Values from experiment

composition & method & resistivity [μΩ cm] \\
\hline
Ni (300 K) & experiment & 7.37 \\